composition & method & magnetic order \\
\hline
YFeO3 (Pnma, orthorhombic perovskite, G-type) & experiment & antiferromagnetic \\
CsMnF4 (tetragonal) & experiment & ferromagnetic \\
Mn0.97Cu0.03Sb (P63/mmc, powder, NiAs type) & experiment & ferromagnetic \\
HoFe6Ge6 & experiment & antiferromagnetic \\
Ba2NaOsO6 (cubic B-site ordered double perovskite) & experiment & ferromagnetic \\
PrBa2Cu3O6.95 (orthorhombic) & experiment & antiferromagnetic \\
Mn2Sb & experiment & ferrimagnetic \\
CrI3 (bilayer only, A-type, ferromagnetic within each layer) & experiment & antiferromagnetic \\
Ca2Fe1.33Mn0.67O5 (brownmillerite, G-type) & experiment & antiferromagnetic \\
SmFe10SiC0.5 (I41/amd, BaCd11 type) & experiment & ferromagnetic \\
MnSe (hexagonal low-temperature phase) & experiment & antiferromagnetic \\
CrTiNdO5 (Pbam) & experiment & antiferromagnetic \\
Co3B2O6 & experiment & antiferromagnetic \\
LiCrS2 & experiment & antiferromagnetic \\
MnVO3 (ilmenite type, triclinic (I), some uncompensated magnetism at low temperature) & experiment & antiferromagnetic \\
Fe1.1Ti0.9O3 (R-3, polycrystal, ilmenite, 78 K) & experiment & ferrimagnetic \\
Co (bulk) & experiment & ferromagnetic \\
U2N2Bi & experiment & ferromagnetic \\
AgCrO2 (R-3m, modulated 120 degree structure, not fully three-dimensional) & experiment & antiferromagnetic \\
Gd0.2Co0.8 (amorphous, film) & experiment & ferrimagnetic \\
AgCrSe2 (rhombohedral) & experiment & antiferromagnetic \\
BaCoF4 & experiment & antiferromagnetic \\
MnCO3 (canted, weak ferromagnet) & experiment & antiferromagnetic \\
MnF3 (ReO3-related) & experiment & antiferromagnetic \\